composition, source, magnetic order
Fe1.4Ti0.6O3 (ilmenohematite), measured, ferrimagnetic
Er0.6Ho0.4Co2, measured, ferrimagnetic
"Fe2O3 (R-3c, hematite, slightly canted above -25 C)", measured, antiferromagnetic
"TmPt2Si2 (P4/nmm, CaBe2Ge2 type)", measured, ferromagnetic
Mn0.86Fe0.28Ni0.86Ge (5 K), measured, ferromagnetic
"Ho (P63/mmc, hcp, below 20 K; antiferromagnetic from 20 to 133 K)", measured, ferromagnetic
NiF2 (with weak ferromagnetism), measured, antiferromagnetic
(Fe0.75Mn0.25)75P16B6Al3 (amorphous), measured, ferromagnetic
EuMg5, measured, antiferromagnetic
"RbFe11O17 (P63/mmc, beta-alumina type)", measured, antiferromagnetic
Dy (at low temperature), measured, ferromagnetic
Na3Ni2BiO6 (C2/m), measured, antiferromagnetic
EuBaMn2O6 (A-site-ordered double perovskite), measured, antiferromagnetic
"Fe3N (ε, hexagonal)", measured, ferromagnetic
HoRu2Si2, measured, antiferromagnetic
CsMnCl3(H2O)2 (below the spin-flop field), measured, antiferromagnetic
YBa2Cu3O6 (order of Cu moments), measured, antiferromagnetic
"Fe3Si2O5(OH)4 (greenalite, 1:1 layer silicate)", measured, antiferromagnetic
GdH2, measured, antiferromagnetic
TlMnF4 (collinear), measured, antiferromagnetic
Mn2SnO4 (spinel), measured, ferrimagnetic
SrMnBi2, measured, antiferromagnetic
"HoAgSn (P63/mmc, CaIn2 type)", measured, antiferromagnetic
"FeCl2 (metamagnetic, ferromagnetic above 1 T)", measured, antiferromagnetic
TmRh4B4 (zero field; ferromagnetic above about 0.3 T), measured, antiferromagnetic
"Na2NiInF7 (canted, small spontaneous moment)", measured, antiferromagnetic
"Mn0.985CoGe1.015 (polycrystal, below the martensitic transition, nominal composition)", measured, ferromagnetic
"Ag0.5La0.5Fe12O19 (P63/mmc, magnetoplumbite (M))", measured, ferrimagnetic
Ho(Rh0.85Ir0.15)4B4 (inferred from anomaly shape), measured, ferromagnetic
"Tb3Fe5O12 (garnet, Tb moments form non-collinear double umbrella at low temperature)", measured, ferrimagnetic
Pd2MnSn, measured, ferromagnetic
Yb2Mn2O7 (cubic pyrochlore), measured, ferromagnetic